Experimental results

In the laboratory, MgBaF4 (at 644.025 nm, middle principal value, 295 K) shows a refractive index of 1.4652. In the laboratory, LiAlSiO4 (at 589 nm, high eucryptite, hexagonal, along c) shows a refractive index of 1.52. According to lab measurements, Ca3(VO4)2 (R3c, at 546.07 nm, II, trigonal, along c, 295 K) has a refractive index of 1.8773. In the laboratory, SiO2 (at 630 nm, uniaxial crystal, along c) shows a refractive index of 1.555. According to lab measurements, SiO2 (tridymite, high-temperature polymorph) has a refractive index of 1.47. According to lab measurements, KCa4FSi8O20(H2O)8 (at 589 nm, apophyllite, optically positive sample, along c) has a refractive index of 1.537. In the laboratory, ZnSO4(H2O)7 (at 589 nm, goslarite, least principal value) shows a refractive index of 1.457. According to lab measurements, NaCaBeSi2O6F (at 589 nm, leucophanite, middle principal value) has a refractive index of 1.595. In the laboratory, Mg2(CO3)(HBO3)(H2O)5 (P2/m, at 589 nm, canavesite, least principal value) shows a refractive index of 1.485. In the laboratory, ZnS (at 10600 nm, Raytheon standard grade) shows a refractive index of 2.192. In the laboratory, La2Si2O7 (at 589 nm, greatest principal value) shows a refractive index of 1.762. According to lab measurements, NaAl(SO4)2(H2O)12 (at 589 nm, cubic (soda alum)) has a refractive index of 1.4388. According to lab measurements, Ti (polycrystal, at 729 nm) has a refractive index of 2.54. According to lab measurements, SrHAsO4 (at 589 nm, least principal value) has a refractive index of 1.635. In the laboratory, LiNbO3 (R3c, at 650 nm, 0.5 wt% MgO added, in the basal plane, 353 K) shows a refractive index of 2.2865. According to lab measurements, Mg2UO2(CO3)3(H2O)18 (at 589 nm, middle principal value) has a refractive index of 1.49.